Experimental results

By experiment, one obtains for Ca2SiO4 (γ, 298.15 K) a standard entropy of 120.5 J/(mol K).